formula, source, Young's modulus [GPa]
"Si3N4 (ceramic, hot-pressed with 1% MgO, 0.7% porosity, 298 K)", experimental, 310
B4C (whisker), experimental, 448
Fe (approximate typical value), experimental, 210
"Cu (99.98% Cu, 623 K)", experimental, 95
"Ti50Cu25Ni25 (amorphous, bulk metallic glass)", experimental, 93
"Pt (polycrystal, pure, cast, 291 K)", experimental, 167.5
Fe (along [111]), experimental, 270
"CaCO3 (calcite, in the basal plane)", experimental, 88.25
"Cu (film, 500 nm electroplated, unaged, annealed 150 C then 250 C)", experimental, 140.7
Li3.75Si (lithiated from crystalline Si), experimental, 12
CdTe (approximate value), experimental, 45
Zn, experimental, 96.52